Reported measurements

UO3(MoO3)2(H2O)4 (at 589 nm, iriginite, approximate, middle principal value) by measurement -> refractive index 1.82
CdS (at 515 nm, hexagonal 6mm, in the basal plane) by measurement -> refractive index 2.743
Si3N4 (amorphous, film, visible range) by measurement -> refractive index 1.97
Co2SiO4 (Imma, at 589 nm, beta (modified spinel), greatest principal value) by measurement -> refractive index 1.95
Al2O3 (long-wavelength electronic limit n_inf, extrapolated, along c) by measurement -> refractive index 1.7478
CaF2 (approximate, infrared) by measurement -> refractive index 1.42
CaF2 (nominal value for infrared window) by measurement -> refractive index 1.4
Ca5(PO4)3F (P63/m, at 589 nm, apatite, along c) by measurement -> refractive index 1.63